Values from experiment

composition	density (experimental) [g/cm³]
Cu5FeS4 (Pbca, bornite, X-ray density)	5.085
Pb5Sn3Sb2S14 (franckeite, specific gravity, natural mineral)	5.9
C60 (Immm, orthorhombic 3D polymer, 2D polymer recompressed at 15 GPa, 600 C)	2.78
Cu(NO3)2(H2O)2.5	2.3
Cr23C6 (Fm-3m, Cr23C6 type)	6.97
Mg3N2 (cubic, theoretical density)	2.71
KAlSi3O8 (sanidine)	2.55
CaWO4 (tetragonal, 293 K)	6.062
Ag7PbP3S12 (hexagonal, calculated from X-ray cell, 485 K)	4.766
LuBr3	5.17
Ce (cubic, 298 K)	6.9
FePO4 (P3121, α)	3.05
LiAl6(Si7Al)O20(OH)10 (lunijianlaite)	2.75
Tl2S	8.4
Pu (δ′, body-centred tetragonal, 750 K)	16.01
C (hexagonal (graphite))	2.25
Ni2MnGa (Fm-3m, powder, L21, X-ray density from cell 5.835 A)	8.09
Os2B5	15.2
Mg2Tl (P-62m, powder, Fe2P type)	6.05
Zn3P2 (tetragonal)	4.7
Na2CO3(H2O)7 (293 K)	1.51
Ru (hexagonal, printed as specific gravity, 293 K)	12.2
Al2O3 (ceramic, 99% alumina, typical grade, 298 K)	3.9
Nb3Al	7.29
Dy5Al14Si (R-3m, powder, BaPb3 type)	5.301
Cu2Mg2(PO4)2(OH)2(H2O)5 (nissonite)	2.73
V2Ti3O9 (schreyerite)	4.48
AgCl (80 K)	5.681
K2B4O7(H2O)4 (orthorhombic)	1.92
RhSe2 (Pa-3, powder, pyrite, experimental density)	8.03
MgAl2(PO4)2(OH)2 (lazulite)	3.08
CrO2 (tetragonal)	4.8